Experimental results

According to lab measurements, BaCa2Sc5Yb5O18 (P63, M3Ln10O18 type) has a unit cell of a = 17.138 Å, c = 3.217 Å. According to lab measurements, NiGe (MnP type) has a unit cell of a = 5.811 Å, b = 5.381 Å, c = 3.428 Å. In the laboratory, La10Si5AlO26.5 (P63/m, ceramic, apatite, 298 K) shows a unit cell of a = 9.729 Å, c = 7.235 Å. According to lab measurements, MgSiO3 (protoenstatite, 1300 K) has a unit cell of a = 9.31 Å, b = 8.89 Å, c = 5.37 Å. According to lab measurements, MnS (P63mc, γ, zincite type) has a unit cell of a = 3.976 Å, c = 6.432 Å. In the laboratory, CaMn2O4 (marokite) shows a unit cell of a = 9.71 Å, b = 10.03 Å, c = 3.162 Å. According to lab measurements, CaHAsO4(H2O) (haidingerite) has a unit cell of a = 6.94 Å, b = 16.15 Å, c = 7.94 Å. According to lab measurements, Sr10(VO4)6F2 (apatite) has a unit cell of a = 10.01 Å, c = 7.43 Å. In the laboratory, KNi(H2O)2BP2O8(H2O) (hexagonal) shows a unit cell of a = 9.392 Å, c = 15.842 Å. In the laboratory, Ti3Au (Pm-3n, A15) shows a unit cell of a = 5.095 Å. In the laboratory, UPb3 (AuCu3 type) shows a unit cell of a = 4.787 Å. In the laboratory, Y2.9La0.1Ga0.6Fe4.4O12 (Ia-3d, garnet) shows a unit cell of a = 12.372 Å.